Experimental results

Measurements on Rb8Ta6O19(H2O)4 (monoclinic) yield a monoclinic angle β of 91 °.

Measurements on PbAl2Si2O8 yield a monoclinic angle β of 115 °.